Laboratory data

[measured] NaHgCl3(H2O)2 (orthorhombic): unit cell = a = 9.372 Å, b = 4.037 Å, c = 18.71 Å
[measured] Zr6Co8Be15 (Fm-3m, G phase, Mg6Cu16Si7 type): unit cell = a = 11.1 Å
[measured] Ho(OH)3 (P63/m, hexagonal): unit cell = a = 6.255 Å, c = 3.545 Å
[measured] K2UF6 (P-62m, β1): unit cell = a = 6.553 Å, c = 3.749 Å
[measured] Au2SeTe (powder, primitive orthorhombic): unit cell = a = 8.924 Å, b = 7.56 Å, c = 5.741 Å
[measured] MoB (β, orthorhombic): unit cell = a = 3.16 Å, c = 3.08 Å
[measured] Ni3Sn (P63/mmc, Mg3Cd type (D0_19), low-temperature form): unit cell = a = 5.286 Å, c = 4.242 Å
[measured] Ti0.93Ga0.07 (P63/mmc, cph (αTi)): unit cell = a = 2.93 Å, c = 4.666 Å
[measured] Sr2B2O5 (monoclinic): unit cell = a = 11.85 Å, b = 5.35 Å, c = 7.71 Å
[measured] FeTe (tetragonal): unit cell = a = 3.821 Å, c = 6.269 Å
[measured] LiF (Fm-3m, NaCl type): unit cell = a = 3.99 Å
[measured] Fe3Al2Si3O12 (almandine, synthetic end member): unit cell = a = 11.528 Å
[measured] Bi24Pb2O40 (I23, powder, γ-Bi2O3-like (bcc), oxygen content 40-δ): unit cell = a = 10.292 Å
[measured] KOH: unit cell = a = 3.957 Å, b = 3.995 Å, c = 5.742 Å
[measured] NiCoFe (Fm-3m, fcc): unit cell = a = 3.569 Å
[measured] HgAl2Se4 (Fd-3m, spinel, metastable high-pressure phase): unit cell = a = 10.78 Å